| composition | refractive index, experimental |
|---|---|
| KClO3 (at 589 nm, middle principal value) | 1.5174 |
| HgCl2 (at 589 nm, 298 K) | 1.859 |
| CaCO3 (R-3c, calcite, visible light, in the basal plane) | 1.66 |
| Ge10As40Se50 (amorphous, at 10000 nm) | 2.6084 |
| Y3Al5O12 (at 600 nm) | 1.835 |
| Ca0.81Sr0.19SiO3 (μ, in the basal plane) | 1.623 |
| NH4PO3 (at 589 nm, monoclinic, least principal value) | 1.49 |
| (NH4)2SiF6 (at 656 nm, cubic) | 1.3682 |